Measured properties

compound	activation energy of diffusion (measured) [eV]
CdS (self-diffusion, S-rich, low Cd pressure, for S)	2.08
Mg1.8Fe0.2SiO4 (olivine, Fe-Mg interdiffusion, at fixed oxygen fugacity, for Fe-Mg, along c)	2.0832
Al (Fm-3m, fcc, for Mg)	1.3474
Si (for Ga)	3.39
Si (neutral-vacancy component, for P)	3.66
MgO (for Zn, 1273 to 1918 K)	1.85
Si (intrinsic, inert ambient, for P)	3.51
Al (film, for Si, 618 to 904 K)	1.28
Si (for B)	3.5
Nb (for N, 423 to 573 K)	1.51
Al (fcc, impurity diffusion, for Cu)	1.3878
Si (for As)	3.99
Na (for Na)	0.4
Ti (Im-3m, β, above about 1200 C, for Sn)	3.0008
Nb (Im-3m, bcc, from Snoek relaxation time, dilute interstitial solute, for C)	1.43
SiO2 (amorphous, film, for H2O)	0.79